When Fe2O3 (R-3c, at 589 nm, hematite, relative to air, in the basal plane) is measured, the refractive index is 3.2. Researchers measured Gd3Sc2Ga3O12 (at 1060 nm, garnet, Nd-doped, 2e20 cm-3) and found that its refractive index is 1.9. When NdBO3 (at 589 nm, greatest principal value) is measured, the refractive index is 1.9. When LiB3O5 (at 532 nm, along c) is measured, the refractive index is 1.6. Researchers measured Al2SiO4F2 (at 589 nm, topaz, natural blue gem, greatest principal value) and found that its refractive index is 1.6. When Fe2(PO4)(SO4)(OH)(H2O)5 (at 589 nm, diadochite (destinezite), triclinic, least principal value) is measured, the refractive index is 1.6. Researchers measured ZnSe (at 10000 nm, Irtran 4, 298 K) and found that its refractive index is 2.4. When Na2Si2O5 (at 589 nm, middle principal value) is measured, the refractive index is 1.5.